By experiment, one obtains for FeSiF6(H2O)6 (z component, for Fe) a hyperfine field of 550 kOe.
By experiment, one obtains for XeFeF9 (below the Néel temperature, for Fe) a hyperfine field of 430 kOe.
Measurements on YFe2 (for Fe, 300 K) yield a hyperfine field of 188 kOe.
By experiment, one obtains for EuO (for Eu, 4 K) a hyperfine field of 300 kOe.